Reported measurements

[lab-measured] TlPbI3 (along a): longitudinal speed of sound = 2.145 km/s
[lab-measured] KCl (polycrystal, sylvite, pore-free evaporite rock, mean value): longitudinal speed of sound = 4.11 km/s
[lab-measured] MnP (along c, 296 K): longitudinal speed of sound = 4.8 km/s
[lab-measured] Fe2.28Mg0.63Ca0.09Al2Si3O12 (Ia-3d, garnet, along [001]): longitudinal speed of sound = 8.579 km/s
[lab-measured] Al2O3 (ceramic, 99.5% alumina with aluminosilicate glass, density 3.89 g/cm3): longitudinal speed of sound = 10.56 km/s
[lab-measured] Na0.5K0.5NbO3 (poled, along polarisation (0° cut)): longitudinal speed of sound = 6.94 km/s
[lab-measured] Si (293 K): longitudinal speed of sound = 9 km/s
[lab-measured] TeO2 (tetragonal, along [100]): longitudinal speed of sound = 2.98 km/s
[lab-measured] NbO2 (tetragonal, Hill average from single-crystal constants, 296 K): longitudinal speed of sound = 7.832 km/s
[lab-measured] PbMoO4: longitudinal speed of sound = 3.75 km/s
[lab-measured] Li (along [111], 298 K): longitudinal speed of sound = 7.09 km/s
[lab-measured] CaAl2Si2O8 (anorthite): longitudinal speed of sound = 7.21 km/s
[lab-measured] Pu (P21/m, alpha, 298 K): longitudinal speed of sound = 2.255 km/s
[lab-measured] Si (cubic, 0 K): longitudinal speed of sound = 8.98 km/s
[lab-measured] Mg1.86Fe0.14SiO4 (olivine, along [001]): longitudinal speed of sound = 8.427 km/s
[lab-measured] MgSiO3 (perovskite, 298 K): longitudinal speed of sound = 10.94 km/s
[lab-measured] Cr (quasi-isotropic, 298 K): longitudinal speed of sound = 6.612 km/s
[lab-measured] CdS (P63mc, wurtzite, in the basal plane): longitudinal speed of sound = 4.25 km/s
[lab-measured] Fe2SiO4 (Pnma, fayalite (olivine)): longitudinal speed of sound = 6.64 km/s
[lab-measured] CuSbS2: longitudinal speed of sound = 3.13 km/s
[lab-measured] Zn: longitudinal speed of sound = 3.894 km/s
[lab-measured] Se (amorphous, 290 K): longitudinal speed of sound = 1.84 km/s
[lab-measured] BN (F-43m, cubic, along [100]): longitudinal speed of sound = 15.4 km/s
[lab-measured] UO2 (Fm-3m, fluorite, Hill average of measured single-crystal constants, 296 K): longitudinal speed of sound = 5.402 km/s